Reported measurements

formula, source, defect level below the conduction band [meV]
"GaP (donor, P site, for Te)", measured, 89.8
"Si (donor ionisation energy, for P)", measured, 45
"ZnSe (donor, for Al)", measured, 25.6
"SiC (4H, donor, hexagonal C site, for N)", measured, 61.4
"GaN (donor, layer on freestanding GaN, for Si)", measured, 28.8
"Si (donor, lithium-oxygen centre, for Li-O complex)", measured, 39.4
"Si (double donor, second donor level (+/++), optical, for Te, 5 K)", measured, 410.8
"PtSb2 (donor, isolated, for Te)", measured, 2.3